Values from experiment

Measurements on Ca2Al2Si3O10(OH)2 (prehnite) yield a birefringence of 0.021.
By experiment, one obtains for S (at 589 nm, rhombic) a birefringence of 0.29.